[experimental] Nd3Fe24.5Cr4.5 (Nd3(Fe,Ti)29 type): monoclinic angle β = 96.9 °
[experimental] CdBi2S4 (pavonite homologue N=3): monoclinic angle β = 116.3 °
[experimental] Co2(OH)3I (botallackite type): monoclinic angle β = 94.83 °
[experimental] Na4CdGe2S7 (monoclinic): monoclinic angle β = 90.791 °
[experimental] SN (polymeric (SN)x): monoclinic angle β = 109.7 °
[experimental] ThB2O5 (monoclinic): monoclinic angle β = 101.47 °
[experimental] TeI (β): monoclinic angle β = 128.09 °
[experimental] BaPbO3 (ceramic, perovskite, pseudo-monoclinic cell, pseudo-monoclinic perovskite subcell, a = c, 293 K): monoclinic angle β = 90.32 °